Experimental results

By experiment, one obtains for La0.48Y0.52 (R-3m, α-Sm type) a Debye temperature of 192 K.

By experiment, one obtains for Nd (calorimetric) a Debye temperature of 150 K.